| Compound | Eg (eV) |
|---|---|
| Ca3Co4Sn13 | 0 |
| Ba2SnSe3F2 | 2.49 |
| K2Hg3Sn2S8 | 2.4 |
| BaSn2S5 | 2.35 |